Measured properties

When HoCo12B6 (R-3m) is measured, the magnetic order is ferrimagnetic.
Researchers measured NdNiGe2 (Cmcm, CeNiSi2 type) and found that its magnetic order is ferromagnetic.
Researchers measured YVO3 (perovskite, canted) and found that its magnetic order is antiferromagnetic.
When Bi0.70La0.30FeO3 is measured, the magnetic order is antiferromagnetic.
Researchers measured FeOCl (at low temperatures) and found that its magnetic order is antiferromagnetic.
When TmCu2Si2 (I4/mmm, ThCr2Si2 type) is measured, the magnetic order is antiferromagnetic.
Researchers measured PuPt2 (Fd-3m, cubic Laves phase (MgCu2 type)) and found that its magnetic order is ferromagnetic.
Researchers measured NdNiAl4 (Cmcm, YNiAl4 type) and found that its magnetic order is antiferromagnetic.
Researchers measured Nd2Ru2O7 (Fd-3m, pyrochlore, glassy character) and found that its magnetic order is antiferromagnetic.
Researchers measured PrBa2Cu3O7 (Pr ordering) and found that its magnetic order is antiferromagnetic.
When BiFeO3 (R3c, rhombohedrally distorted perovskite, G-type, cycloidal modulation with 62 nm period) is measured, the magnetic order is antiferromagnetic.
When Tm3Fe5O12 (garnet, non-collinear) is measured, the magnetic order is ferrimagnetic.
Researchers measured HoMnO3 (hexagonal, Mn 120 degree noncollinear, Ho moments along c) and found that its magnetic order is antiferromagnetic.
When Mn0.76Pd0.24 (γ (fcc-type disordered alloy)) is measured, the magnetic order is antiferromagnetic.
Researchers measured EuFe3(BO3)4 (huntite type) and found that its magnetic order is antiferromagnetic.
When LiHoF4 (along c) is measured, the magnetic order is ferromagnetic.